Some typical values of the bandgap are 3.7 eV for YVO₄ and 5.3 eV for La₂O₂SO₄.